Experimental results

Researchers measured (NH4)3Ga2(PO4)3 (monoclinic, calculated from X-ray cell) and found that its density is 2.7 g/cm³.
When PtAs2 (Pa-3, pyrite, 298 K) is measured, the density is 11 g/cm³.
Researchers measured CaPb3Al2Si10O24(OH)6 (P63/mmc, wickenburgite) and found that its density is 3.9 g/cm³.
Researchers measured Au (24K gold, 99.9% pure) and found that its density is 19 g/cm³.
Researchers measured Nb2InC (P63/mmc, theoretical density from lattice parameters) and found that its density is 8.3 g/cm³.
Researchers measured S (Fddd, α, orthorhombic) and found that its density is 2.1 g/cm³.
Researchers measured Bi0.95Dy0.05FeO3 (ceramic, X-ray density, nominal composition, minor impurity phases present) and found that its density is 8.4 g/cm³.
Researchers measured BaH2 and found that its density is 4.2 g/cm³.
Researchers measured NaAlSi3O8 (P-1, high albite, from X-ray cell) and found that its density is 2.6 g/cm³.
When ZrO2 (P21/c, monoclinic, phase obtained by shock compression) is measured, the density is 5.7 g/cm³.
When SmRh1.2Sn4.3 (phase I, primitive cubic, 298 K) is measured, the density is 8.7 g/cm³.
Researchers measured SiC (ceramic, hot isostatically pressed) and found that its density is 3.2 g/cm³.
Researchers measured Ge3N4 (powder, hexagonal, 298 K) and found that its density is 5.2 g/cm³.
When BN (E-BN) is measured, the density is 2.5 g/cm³.
When Hf (298 K) is measured, the density is 13 g/cm³.
Researchers measured ZrO2 (293 K) and found that its density is 5.7 g/cm³.